- YB66 (Fm-3c): melting point (experimental) 2100 °C
- AlCl3 (at 1700 mm Hg): melting point (experimental) 193 °C
- Fe2SiO4 (Pnma, olivine): melting point (experimental) 1205 °C
- PbTe (Fm-3m, rock salt, approximate): melting point (experimental) 920 °C
- Ba3PuCl9 (incongruent): melting point (experimental) 758 °C
- Na2WO4: melting point (experimental) 692 °C
- Mn1.34Sn6.66Bi8Se20 (monoclinic, congruent): melting point (experimental) 688 °C
- EuCl3: melting point (experimental) 622 °C
- Na2CrO4(H2O)4 (P21/c, monoclinic): melting point (experimental) 62.8 °C
- Tl: melting point (experimental) 303.5 °C
- Tl: melting point (experimental) 302.4 °C
- Na5Pr9F32 (cubic, incongruent): melting point (experimental) 1025 °C
- Mo: melting point (experimental) 2615 °C
- Ge3H8: melting point (experimental) -105.6 °C
- Nb3Si (P42/n, Ti3P type, incongruent (peritectic)): melting point (experimental) 1980 °C
- ZnGa2O4 (Fd-3m, spinel): melting point (experimental) 1930 °C
- Fe (bcc): melting point (experimental) 1530 °C
- Zn (hcp): melting point (experimental) 419.6 °C
- NaPO3: melting point (experimental) 600 °C
- Ti2O3: melting point (experimental) 1930 °C
- HfN: melting point (experimental) 3334 °C
- P2O5 (orthorhombic): melting point (experimental) 580 °C
- NiCl2(H2O)6: melting point (experimental) 80 °C
- Ni(ClO4)2(H2O)6 (in sealed tube): melting point (experimental) 209 °C
- Ag3AsO4 (P-43n): melting point (experimental) 950 °C
- Na3Pb2(SO4)3Cl (incongruent): melting point (experimental) 701 °C
- LiAl (β, at 50 at. % Al): melting point (experimental) 700 °C
- CoSO4(H2O)7: melting point (experimental) 40.7 °C
- CaAl2O4: melting point (experimental) 1610 °C
- Sc (IPTS-68): melting point (experimental) 1541 °C
- Al2O3 (α, 99.2% pure, fused): melting point (experimental) 2040 °C
- W: melting point (experimental) 3370 °C